formula, source, Young's modulus [GPa]
Cu (300 K), measured, 133.2
"Al (minimum over crystal directions, 298 K)", measured, 63.7
"SiC (ceramic, sintered with B, 3.10 g/cm3)", measured, 420
"Cr (whisker, along its axis, median)", measured, 248
"TiB2 (ceramic, hot pressed)", measured, 545
"GaAs (along [111], 293 K)", measured, 140
"Al2O3 (sapphire, Berkovich unloading, Poisson's ratio assumed 0.17, 298 K)", measured, 486.9
"Ti (film, free-standing film, 0.5 um thick)", measured, 96